How wide is the gap in Ho2O3? It's 5.3 eV. The valence and conduction bands of Cu3HoS3 are separated by around 1.65 eV.